Experimental results

[lab-measured] Ho (heat of formation of gaseous atoms): cohesive energy = 75 kcal/mol
[lab-measured] Zn (heat of atomization from standard state, 298 K): cohesive energy = 31.2 kcal/mol
[lab-measured] Hf (enthalpy of atomisation at 298 K, 298 K): cohesive energy = 160 kcal/mol
[lab-measured] AlBr3 (298 K): cohesive energy = 262 kcal/mol
[lab-measured] Ba (heat of vaporization to atoms): cohesive energy = 41.96 kcal/mol
[lab-measured] Zr (enthalpy of formation of gaseous atoms at 298 K, 298 K): cohesive energy = 145.5 kcal/mol
[lab-measured] GaAs: cohesive energy = 156 kcal/mol
[lab-measured] AlN: cohesive energy = 263.6 kcal/mol